Reported measurements

According to lab measurements, Ni (at least 99.9% pure, 14 K) has a thermal conductivity of 7.64 W/(cm K). According to lab measurements, Mo (477 K) has a thermal conductivity of 1.26 W/(cm K). According to lab measurements, KH2PO4 (tetragonal, along c, 138.1 K) has a thermal conductivity of 0.016 W/(cm K). In the laboratory, Sn (β (tetragonal)) shows a thermal conductivity of 0.63 W/(cm K).